Laboratory data

Li2SO4(H2O) (monoclinic, 298 K) by measurement -> elastic constant C46 -0.54 GPa